Reported measurements

| formula | bond length [Å], measured |
|---|---|
| AlN (P63mc, wurtzite, three equivalent bonds, not the c-axis bond, for Al-N) | 1.89 |
| Na2Mo2O7 (average, distorted octahedral Mo site, for Mo-O) | 1.95 |
| Ca5Si6O17(H2O)5 (clinotobermorite, MDO2 polytype, average over silicate tetrahedra, refined structure, for Si-O) | 1.622 |
| C (graphite, for C-C) | 1.421 |
| MgSO4(H2O)4 (water 1, H2, for O-H) | 0.95 |
| Be3Al2Si6O18 (beryl, six equal, octahedral Al site, for Al-O) | 1.906 |
| K8Nb7P7O39 (P-1, shortest at P6 site, average structure of modulated phase, for P-O, 293 K) | 1.479 |
| Cs (Im-3m, bcc, for Cs-Cs, 263 K) | 5.309 |
| Nb (for Nb-Nb) | 2.853 |
| As (α, grey, rhombohedral, within layer, for As-As) | 2.517 |
| Al2O3 (for Al-O) | 1.91 |
| Na2S2O4 (P2/c, for S-S) | 2.389 |
| PuZn2 (Fd-3m, Cu2Mg type, Zn-rich limit, for Zn-Zn) | 2.739 |
| Cu4Mn3Bi4 (Fm-3m, powder, for Cu-Cu, 80 K) | 2.47 |
| La0.67Ba0.22Sr0.11Mn0.8Fe0.2O3 (Pnma, powder, orthorhombic perovskite, shortest of three distances, mixed Mn/Fe site, for Mn-O, 298 K) | 1.85 |
| S (Fddd, α, orthorhombic, A16, mean value, for S-S) | 2.041 |
| (NH4)2MnF5 (Pnma, four equatorial bonds of elongated octahedron, for Mn-F) | 1.84 |
| Cu5FeS4 (bornite, shortest of several, for Cu-S) | 2.27 |
| SiO2 (α-cristobalite, average Si-O distance, for Si-O) | 1.6 |
| Cr2HgS4 (Fd-3m, spinel, for Cr-S) | 2.4 |
| RbMnFe(CN)6(H2O) (F-43m, high-temperature phase, for Fe-C) | 1.929 |
| CdSe (P63mc, wurtzite, three equivalent non-axial bonds, for Cd-Se) | 2.628 |
| ReCl3 (metal-metal bond in Re3 cluster, for Re-Re) | 2.49 |
| BiF5 (bridging F, for Bi-F) | 2.11 |
| GdCl3(H2O)6 (P2/c, monoclinic, Cl(2) site, for Gd-Cl) | 2.768 |
| Fe3(SO4)4(H2O)14 (P-1, roemerite, Fe(2)-O(15), Fe3+ site, water oxygen, for Fe-O) | 2.023 |
| Ca4Al6O13 (I-43m, sodalite type, shortest, for Ca-O) | 2.46 |
| La (for La-La) | 3.739 |
| N2H6Cl2 (solid, for N-N) | 1.42 |
| TbNiC2 (for Tb-Ni) | 2.961 |
| SnSe (Pnma, SnS type, for Sn-Se) | 2.77 |
| Ba3Al3P5 (R-3c, Al1-P3 bond, for Al-P) | 2.32 |